Reported measurements

formula	standard entropy (measured) [J/(mol K)]
VO1.24 (298 K)	39.31
CuCl2 (monoclinic, 298 K)	108.1
PbSO4 (orthorhombic, 298 K)	148.6
Cr (bcc, 298 K)	23.6
ScO(OH) (298 K)	59.4
CuBr2 (298 K)	133.9
Mg2Al3(AlSi5O18)(H2O) (hydrous cordierite, 298.15 K)	466.22
KCl (298 K)	82.55
Fe(OH)3 (precipitated, 298.15 K)	106.7
Cu5FeS4 (bornite, 298.15 K)	380.7
Ta (298.15 K)	41.471
Al (298 K)	27.9
CdBr2 (298 K)	139
Ag2S (orthorhombic, 298.15 K)	145.6
NaOH (II)	64.18
Co3S4 (cubic, 298 K)	184.1